## CsSc0.80I3 (P63/mmc, CsNiCl3 type, for Sc-Sc)
Experimental results
bond length: 3.4 Å

## K5Te3 (I4/m, for Te-Te)
Experimental results
bond length: 2.8 Å

## BaPt(CN)4(H2O)4 (Pt-Pt spacing along chain, for Pt-Pt)
Experimental results
bond length: 3.3 Å

## K2Mo8O16 (Mo(2)-O(3), regular clusters, for Mo-O)
Experimental results
bond length: 2 Å